Experimental results

MnO (rock salt) by measurement -> magnetic order antiferromagnetic
Fe2SiO4 (Fd-3m, γ, spinel) by measurement -> magnetic order antiferromagnetic
Rb2FeF4 by measurement -> magnetic order antiferromagnetic
Nd (hexagonal, sinusoidal) by measurement -> magnetic order antiferromagnetic